Reported measurements

Experiments find that MgSO4(H2O)2 (298 K) has a formation enthalpy of -1895.2 kJ/mol.
Experiment gives Mn(N3)2 a formation enthalpy of 385.8 kJ/mol.